When Fe (sublimation energy) is measured, the cohesive energy is 4.29 eV per atom. Researchers measured MnO (cubic, atomization enthalpy at 298 K, 298 K) and found that its cohesive energy is 4.76 eV per atom. Researchers measured Fe (heat of vaporization at room temperature, 298 K) and found that its cohesive energy is 4.21 eV per atom. When HfO2 (monoclinic, atomization enthalpy at 298 K, 298 K) is measured, the cohesive energy is 7.81 eV per atom. When SbI3 is measured, the cohesive energy is 1.73 eV per atom. Researchers measured GeI4 and found that its cohesive energy is 1.92 eV per atom. Researchers measured Cs (Im-3m, bcc) and found that its cohesive energy is 0.83 eV per atom. Researchers measured S (orthorhombic) and found that its cohesive energy is 2.85 eV per atom. Researchers measured Sr (0 K) and found that its cohesive energy is 1.72 eV per atom. Researchers measured AlSb and found that its cohesive energy is 3.52 eV per atom. Researchers measured Ag (heat of sublimation at 298 K, 298 K) and found that its cohesive energy is 3 eV per atom. Researchers measured CuO (monoclinic, 0 K) and found that its cohesive energy is 3.8272 eV per atom. When Si (heat of sublimation) is measured, the cohesive energy is 4.68 eV per atom. When Nb (bcc) is measured, the cohesive energy is 7.47 eV per atom. When Mn (sublimation energy) is measured, the cohesive energy is 2.98 eV per atom. Researchers measured Si (printed per chemical bond, four bonds per atom pair) and found that its cohesive energy is 4.64 eV per atom. Researchers measured Fe (sublimation energy) and found that its cohesive energy is 4.2 eV per atom. When Si (tabulated as surface binding energy, taken equal to cohesive energy) is measured, the cohesive energy is 4.63 eV per atom. Researchers measured GaN (P63mc, wurtzite) and found that its cohesive energy is 4.48 eV per atom. When AlN (hexagonal, atomization energy from thermochemical data at 298 K, 298 K) is measured, the cohesive energy is 5.8 eV per atom. When Nb (heat of sublimation at 300 K, 300 K) is measured, the cohesive energy is 7.5 eV per atom. When Er (P63/mmc, hcp) is measured, the cohesive energy is 3.29 eV per atom. When Sn (α) is measured, the cohesive energy is 3.14 eV per atom. When Rh (sublimation enthalpy) is measured, the cohesive energy is 5.76 eV per atom.